{"formula": "FeSO4(H2O)4 (rozenite)", "source": "lab-measured", "monoclinic angle β [°]": 90}
{"formula": "VO2 (low-temperature monoclinic)", "source": "lab-measured", "monoclinic angle β [°]": 123}
{"formula": "ZrO2 (monoclinic)", "source": "lab-measured", "monoclinic angle β [°]": 81}
{"formula": "SrAl2O4 (monoclinic)", "source": "lab-measured", "monoclinic angle β [°]": 93}
{"formula": "CsFeP2O7", "source": "lab-measured", "monoclinic angle β [°]": 105}
{"formula": "CaCO3(H2O)6 (ikaite)", "source": "lab-measured", "monoclinic angle β [°]": 110}
{"formula": "ErOOH (monoclinic)", "source": "lab-measured", "monoclinic angle β [°]": 109}
{"formula": "CdY4S7 (Y5S7 type)", "source": "lab-measured", "monoclinic angle β [°]": 106}
{"formula": "Li2Si (mC12)", "source": "lab-measured", "monoclinic angle β [°]": 113}
{"formula": "SrBiO3 (powder, monoclinic distorted perovskite, Sr-rich sample, Sr partly on Bi site)", "source": "lab-measured", "monoclinic angle β [°]": 90}
{"formula": "Xe2F3(AsF6) (monoclinic)", "source": "lab-measured", "monoclinic angle β [°]": 90}
{"formula": "WOCl2 (monoclinic)", "source": "lab-measured", "monoclinic angle β [°]": 104}
{"formula": "Ag3ScF6 (cryolite type)", "source": "lab-measured", "monoclinic angle β [°]": 91}
{"formula": "EuI2 (monoclinic)", "source": "lab-measured", "monoclinic angle β [°]": 98}
{"formula": "NpS3 (ZrSe3 type)", "source": "lab-measured", "monoclinic angle β [°]": 100}
{"formula": "Mg3Si2O5(OH)4 (clinochrysotile 2Mcl)", "source": "lab-measured", "monoclinic angle β [°]": 93}
{"formula": "NH4ZnBP2O8 (monoclinic)", "source": "lab-measured", "monoclinic angle β [°]": 91}
{"formula": "Cd4GeS6 (monoclinic)", "source": "lab-measured", "monoclinic angle β [°]": 110}
{"formula": "InCl3 (AlCl3 type)", "source": "lab-measured", "monoclinic angle β [°]": 110}
{"formula": "Dy2Ni15B6 (298 K)", "source": "lab-measured", "monoclinic angle β [°]": 95}
{"formula": "LiOH(H2O) (monoclinic)", "source": "lab-measured", "monoclinic angle β [°]": 110}
{"formula": "NbOI2 (monoclinic)", "source": "lab-measured", "monoclinic angle β [°]": 105}
{"formula": "(NH4)2S2O8", "source": "lab-measured", "monoclinic angle β [°]": 95}
{"formula": "Pu0.7Ca0.3PO4 (powder, monazite, composition inferred from cell parameters, 298 K)", "source": "lab-measured", "monoclinic angle β [°]": 104}
{"formula": "YTaO4 (powder, M')", "source": "lab-measured", "monoclinic angle β [°]": 96}
{"formula": "BaAlF5 (γ)", "source": "lab-measured", "monoclinic angle β [°]": 91}
{"formula": "Dy4Al2O9", "source": "lab-measured", "monoclinic angle β [°]": 108}
{"formula": "MgWO4(H2O)2", "source": "lab-measured", "monoclinic angle β [°]": 90}
{"formula": "LuFe2O4 (300 K)", "source": "lab-measured", "monoclinic angle β [°]": 103}
{"formula": "Pb4CuSO4(OH)8 (elyite)", "source": "lab-measured", "monoclinic angle β [°]": 100}
{"formula": "NaAl2AlSi3O10(OH)2 (paragonite, 2M1 mica)", "source": "lab-measured", "monoclinic angle β [°]": 95}
{"formula": "AsS (realgar)", "source": "lab-measured", "monoclinic angle β [°]": 106}